Experimental results

Task: give the experimental result for NbCr2 (298 K).
Answer: formation enthalpy -5 kcal/mol

Q: What formation enthalpy has been measured for PuBr3 (298 K)?
A: -187.7 kcal/mol.

Task: give the experimental result for CrO2 (298 K).
Answer: formation enthalpy -139.2 kcal/mol

Task: give the experimental result for MoO3 (298 K).
Answer: formation enthalpy -180.3 kcal/mol